The valence and conduction bands of AgGaGe2Se6 are separated by 2.15 eV.

Gallium fluoride (Eg = 9.8 eV) is an insulator.

Cu2Ga4Te7 is a semiconductor with an energy gap of 1.04 eV.

Take the energy gap of CdGa2S2Se2 to be 2.67 eV.

Ga0.5In0.5As is known to have an energy gap of 0.72 eV.

RuGa2 (Eg = 0.42 eV) is a narrow-gap material.